Reported measurements

compound & method & Schottky barrier for electrons [eV] \\
\hline
GaAs ((-1-1-1) face, n-type, CE surface, with Au, 300 K) & experiment & 0.97 \\
Si ((111) face, intimate contact on vacuum-cleaved surface, with Co) & experiment & 0.61 \\
SiC (P63mc, (0001) face, 6H, n-type, extrapolated to ideality factor 1, with Pd, 298 K) & experiment & 1.35 \\
ZnSe (film, MBE layer, MSM photodetector contact, with Pd) & experiment & 1.3 \\
SiC (4H, lowest reported, ideality factor 1.045, with Mo) & experiment & 1.01 \\
GaN (n-type, Ni/Au contact, as-deposited, with Ni) & experiment & 0.622 \\
BaHf0.5Ti0.5O3 (Pm-3m, film, cubic perovskite, with TiN) & experiment & 0.6 \\
Si ((111) face, flat-band, (7x7) interface structure, n-type 1.7e15 cm-3, with Ag, 298 K) & experiment & 0.71 \\
GaAs (n-type, effective barrier through 5 nm AlAs interlayer, with MnAl) & experiment & 0.87 \\
GaSb ((110) face, in situ cleaved, n-type, with Sb) & experiment & 0.47 \\
GaAs (approximate; depends on GaAs orientation and deposition, with Sc0.32Er0.68As) & experiment & 0.85 \\
Si (amorphous, film, hydrogenated a-Si:H, effective barrier after 1 h anneal at 200-250 C, with Al) & experiment & 0.98 \\
CdS (n-type, chemically treated surface, with Cu) & experiment & 0.47 \\
Si ((111) face, flat-band barrier, vacuum-cleaved surface, with Co) & experiment & 0.81 \\
GaAs ((110) face, n-type, chemically etched surface, with Ni, 300 K) & experiment & 0.79 \\
ZnO (film, N-doped, Zn-polar, grown at 300 C, ideality factor 1.8, with Au) & experiment & 0.66 \\